According to lab measurements, LaOBr (P4/nmm, PbFCl type) has a unit cell of a = 4.159 Å.
In the laboratory, NdY3S6 (monoclinic, unique axis c (gamma angle given)) shows a unit cell of a = 10.99 Å, b = 11.28 Å, c = 4 Å.
In the laboratory, Pr0.9Sr0.1Co0.2Fe0.8O3 (ceramic, orthorhombic perovskite, oxygen content 3-delta, 298 K) shows a unit cell of a = 5.47 Å, b = 5.494 Å, c = 7.741 Å.
According to lab measurements, Y2MgCo9 (R-3m, PuNi3 type) has a unit cell of a = 4.985 Å, c = 24.087 Å.
According to lab measurements, DyCoO3 (orthorhombic, Pbnm setting) has a unit cell of a = 5.17 Å, b = 5.41 Å, c = 7.397 Å.
In the laboratory, Bi4Ti3O12 (Aurivillius, B1a1) shows a unit cell of a = 5.447 Å.
In the laboratory, SiAl6O2N6 (21R) shows a unit cell of a = 3.048 Å, c = 57.19 Å.
According to lab measurements, TbH3 (hexagonal, metal-sublattice pseudo-cell, H/M 2.9-3.0) has a unit cell of a = 3.7 Å.
In the laboratory, NiTe2 (P-3m1, powder, CdI2 type) shows a unit cell of c = 5.261 Å.
According to lab measurements, Pb21Cu20Cl42(OH)40 (I4/mmm, cumengeite) has a unit cell of a = 15.065 Å, c = 24.436 Å.
According to lab measurements, CaMg(H2O)4Fe(OH)(PO4)2 (segelerite) has a unit cell of a = 14.826 Å, b = 18.751 Å, c = 7.307 Å.
According to lab measurements, Tb2(W0.6667V1.3333)O7 (Fd-3m, cubic) has a unit cell of a = 10.207 Å.
According to lab measurements, Ti0.65Cr0.35N (Fm-3m, film, NaCl type, vacuum-arc coating, 1 kV bias, probably stressed) has a unit cell of a = 4.265 Å.
In the laboratory, AgNO2 (orthorhombic F5_12) shows a unit cell of a = 3.526 Å, b = 6.17 Å, c = 5.182 Å.
According to lab measurements, Mn0.4Er4.6S7 (Y5S7 type) has a unit cell of a = 12.573 Å.
According to lab measurements, Na2H2Si4O10(H2O)4 (makatite, synthetic) has a unit cell of a = 7.388 Å, b = 18.094 Å, c = 9.523 Å.
According to lab measurements, ErHg (Pm-3m, CsCl type, 298 K) has a unit cell of a = 3.645 Å.
According to lab measurements, PbFe3(AsO4)(SO4)(OH)6 (beudantite, trigonal) has a unit cell of a = 7.315 Å, c = 17.035 Å.
In the laboratory, La6NiGe2S14 (hexagonal) shows a unit cell of a = 10.308 Å.
According to lab measurements, Fe7W6 (mu) has a unit cell of a = 4.741 Å, c = 25.81 Å.
In the laboratory, PrBa2Cu3O7 (average of several reports) shows a unit cell of a = 3.886 Å, b = 3.912 Å, c = 11.71 Å.
In the laboratory, Se (crystalline) shows a unit cell of a = 4.34 Å.
According to lab measurements, Cr3O4 (tetragonal) has a unit cell of c = 7.55 Å.
According to lab measurements, ThOS (tetragonal) has a unit cell of a = 3.963 Å, c = 6.747 Å.